By experiment, one obtains for Rb (approximate, surface state affects value) a work function of 2.13 eV.
Measurements on La2O3 (effective work function, 1700 K) yield a work function of 3.1 eV.